{"formula": "MgAl2(PO4)2(OH)2(H2O)8 (P-1, gordonite)", "source": "measured", "density [g/cm³]": 2.23}
{"formula": "Mg2(OH)2CO3(H2O)3 (artinite, specific gravity)", "source": "measured", "density [g/cm³]": 2.03}
{"formula": "Pu2O3 (β, hexagonal)", "source": "measured", "density [g/cm³]": 11.47}
{"formula": "Na2SO4 (Fddd, thenardite)", "source": "measured", "density [g/cm³]": 2.65}
{"formula": "B (tetragonal, 298 to 300 K)", "source": "measured", "density [g/cm³]": 2.31}
{"formula": "IF4Sb2F11 (monoclinic, calculated from X-ray cell)", "source": "measured", "density [g/cm³]": 3.75}
{"formula": "MgSiO3 (pyroxene, magnesium end-member, 298 K)", "source": "measured", "density [g/cm³]": 3.21}
{"formula": "Cu2Pb5(SO4)3(CO3)(OH)6 (Pmn21, caledonite, calculated from X-ray cell)", "source": "measured", "density [g/cm³]": 5.689}
{"formula": "CaMgSi2O6 (diopside, crystal at melting point, 1664 K)", "source": "measured", "density [g/cm³]": 3.14}
{"formula": "Pb5Sb4S11 (P21/c, boulangerite)", "source": "measured", "density [g/cm³]": 6.21}
{"formula": "ZnSb (orthorhombic)", "source": "measured", "density [g/cm³]": 6.41}
{"formula": "Ga (listed as specific gravity)", "source": "measured", "density [g/cm³]": 5.904}